By experiment, one obtains for VB (298 K) a formation enthalpy of -31 kcal/mol.
Measurements on TmI3 (β, 298 K) yield a formation enthalpy of -137.8 kcal/mol.